Laboratory data

## NaCl (intrinsic range, for Na)
Experimental results
diffusion prefactor D0: 33 cm²/s

## Ti (β, bcc, for H, 923 to 1273 K)
Experimental results
diffusion prefactor D0: 0.00195 cm²/s

## Ag0.9917Sn0.0083 (for Ag, 973 to 1123 K)
Experimental results
diffusion prefactor D0: 0.17 cm²/s

## Ag0.985Ge0.015 (for Ag, 973 to 1123 K)
Experimental results
diffusion prefactor D0: 0.55 cm²/s

## Ti (β, solid solution range, for N)
Experimental results
diffusion prefactor D0: 0.035 cm²/s

## Nb0.075Zr0.85Mo0.075 (polycrystal, for Nb, 1473 to 1773 K)
Experimental results
diffusion prefactor D0: 1.1 cm²/s

## Si0.65Ge0.35 (film, relaxed, for As, 1085 to 1323 K)
Experimental results
diffusion prefactor D0: 23 cm²/s

## Si (intrinsic Si, neutral-vacancy component, for B)
Experimental results
diffusion prefactor D0: 0.037 cm²/s

## Ti (beta, first of two exponential terms, for P, 1218 to 1873 K)
Experimental results
diffusion prefactor D0: 0.0036 cm²/s

## Ti (Im-3m, β (bcc), low-temperature range of non-Arrhenius data, for V, 1173 to 1523 K)
Experimental results
diffusion prefactor D0: 0.00031 cm²/s

## Cu0.735Zn0.265 (for Zn, 1068 to 1163 K)
Experimental results
diffusion prefactor D0: 0.62 cm²/s

## V (intrinsic diffusion coefficient, for Nb, 1677 to 2023 K)
Experimental results
diffusion prefactor D0: 0.086 cm²/s

## KAlSi3O8 (C2/m, orthoclase, for Ar, 773 to 1073 K)
Experimental results
diffusion prefactor D0: 0.00982 cm²/s

## Si (for Sb)
Experimental results
diffusion prefactor D0: 40.9 cm²/s

## Cu (dilute, for Fe, 973 to 1348 K)
Experimental results
diffusion prefactor D0: 1.4 cm²/s

## Th (for O)
Experimental results
diffusion prefactor D0: 130 cm²/s

## GaAs (for Zn)
Experimental results
diffusion prefactor D0: 5e-07 cm²/s

## Er (polycrystal, for C, 953 to 1473 K)
Experimental results
diffusion prefactor D0: 0.0114 cm²/s

## Pu (polycrystal, ε, for Au, 788 to 887 K)
Experimental results
diffusion prefactor D0: 5.7e-05 cm²/s

## Li (Im-3m, bcc, 6Li/7Li isotope tracer, for Li, 308 to 451 K)
Experimental results
diffusion prefactor D0: 0.12 cm²/s

## CdS (for Cd, 973 to 1373 K)
Experimental results
diffusion prefactor D0: 3.4 cm²/s

## Cd (hcp, for Cd, along c)
Experimental results
diffusion prefactor D0: 0.12 cm²/s

## Cd (for Au, along c, 448 to 583 K)
Experimental results
diffusion prefactor D0: 1.4 cm²/s

## SiO2 (quartz, cosmogenic 3He, for He, 423 to 923 K)
Experimental results
diffusion prefactor D0: 1.585 cm²/s